As measured, Pt (fcc, self-diffusion, for Pt) is found to have a diffusion prefactor D0 of 0.33 cm²/s.
As measured, Ti (polycrystal, β, second of two listed Arrhenius terms, for Ti, 1173 to 1813 K) is found to have a diffusion prefactor D0 of 1.09 cm²/s.
Ni0.7845Mn0.1708Al0.0447 (for Mn) was studied experimentally, and its diffusion prefactor D0 equals 1.39 cm²/s.
Au (for Ag) was studied experimentally, and its diffusion prefactor D0 equals 0.029 cm²/s.
Cu (for Ag, 853 to 1253 K) was studied experimentally, and its diffusion prefactor D0 equals 0.61 cm²/s.
As measured, GaAs (for Co, 1023 to 1323 K) is found to have a diffusion prefactor D0 of 0.12 cm²/s.
As measured, Zr (polycrystal, α, for C, 873 to 1123 K) is found to have a diffusion prefactor D0 of 0.002 cm²/s.
Fe (α (bcc), interstitial diffusion, for C) was studied experimentally, and its diffusion prefactor D0 equals 0.02 cm²/s.
As measured, Au (9 at.% Ag, for Ag, 1120 to 1270 K) is found to have a diffusion prefactor D0 of 0.029 cm²/s.
As measured, Tl (β, bcc, for Tl, 513 to 573 K) is found to have a diffusion prefactor D0 of 0.42 cm²/s.
Ni0.89W0.11 (chemical interdiffusion, for W, 1273 to 1589 K) was studied experimentally, and its diffusion prefactor D0 equals 1.9 cm²/s.
As measured, GaAs (Zn concentration 1e19 cm-3, for Zn, 873 to 1273 K) is found to have a diffusion prefactor D0 of 2.7e-06 cm²/s.
As measured, Al0.9594Mg0.0406 (interdiffusion, for Mg, 690 to 818 K) is found to have a diffusion prefactor D0 of 0.45 cm²/s.
Ca (Im-3m, bcc, for C) was studied experimentally, and its diffusion prefactor D0 equals 0.0027 cm²/s.
Pd (Fm-3m, fcc, for Pd) was studied experimentally, and its diffusion prefactor D0 equals 0.21 cm²/s.
Ni (polycrystal, for Co, 1422 to 1663 K) was studied experimentally, and its diffusion prefactor D0 equals 1.39 cm²/s.
Co (paramagnetic range, for Zn, 1393 to 1573 K) was studied experimentally, and its diffusion prefactor D0 equals 0.08 cm²/s.
As measured, Ni0.9514Ti0.0486 (polycrystal, for Ni, 1202 to 1501 K) is found to have a diffusion prefactor D0 of 1.51 cm²/s.
As measured, Co0.211Ni0.789 (polycrystal, contains 0.1-0.2 Mg, for Co, 1433 to 1683 K) is found to have a diffusion prefactor D0 of 0.33 cm²/s.
InSb (for Fe) was studied experimentally, and its diffusion prefactor D0 equals 1e-07 cm²/s.
As measured, Fe (γ, for Hf, 1371 to 1625 K) is found to have a diffusion prefactor D0 of 3600 cm²/s.
As measured, Nb (below -50 C, dilute H, for H) is found to have a diffusion prefactor D0 of 9e-05 cm²/s.
As measured, Fe (Fm-3m, γ, approximate value, for Ni) is found to have a diffusion prefactor D0 of 0.44 cm²/s.
Fe (bcc, for H) was studied experimentally, and its diffusion prefactor D0 equals 0.00075 cm²/s.
As measured, Cu (fcc, for Zn) is found to have a diffusion prefactor D0 of 0.34 cm²/s.
As measured, Ag (for Ag) is found to have a diffusion prefactor D0 of 0.4 cm²/s.